Experimental results

Bi2ZnB2O7 (d31) | measured | second-harmonic coefficient 0.91 pm/V
BaMgF4 (d24) | measured | second-harmonic coefficient 0.024 pm/V